Experimental results

- Al2O3(H2O)3 (298 K): heat capacity (experimental) 44.491 cal/(mol K)